{"formula": "NbB2 (derived from formation enthalpy at 298 K)", "source": "measured", "cohesive energy [kcal/mol]": 480.3}